Task: give the experimental result for La3Cu4P4O2.
Answer: unit cell a = 4.033 Å, c = 26.765 Å

Q: What unit cell has been measured for Ca10(PO4)6F0.8(OH)1.2 (powder, apatite)?
A: a = 9.419 Å, c = 6.885 Å.

Task: give the experimental result for SnSO4 (orthorhombic).
Answer: unit cell c = 7.115 Å

Task: give the experimental result for Ga4Li5 (P-3m1, trigonal).
Answer: unit cell a = 4.375 Å, c = 8.257 Å

Q: What unit cell has been measured for Lu2CaMg2Si3O12 (Ia-3d, garnet)?
A: a = 11.975 Å.

Q: What unit cell has been measured for Pb(Ho0.5Nb0.5)O3 (monoclinic)?
A: a = 4.16 Å.

Q: What unit cell has been measured for As3Se5AlCl4?
A: a = 20.806 Å, b = 12.514 Å, c = 13.677 Å.

Q: What unit cell has been measured for Rb3CrF6 (cubic high-temperature form)?
A: a = 9.03 Å.

Task: give the experimental result for Ni(OH)2 (powder, β).
Answer: unit cell a = 3.108 Å

Q: What unit cell has been measured for Li2MnSiO4 (P2_1/n)?
A: a = 6.33 Å, b = 10.91 Å, c = 5.07 Å.

Task: give the experimental result for Ti1.05Se (48.7 at.% Se).
Answer: unit cell a = 6.222 Å, b = 3.494 Å, c = 6.462 Å

Q: What unit cell has been measured for Ni12P5 (Ni12P5 LT, annealed at 850 C, multiphase sample)?
A: a = 8.646 Å.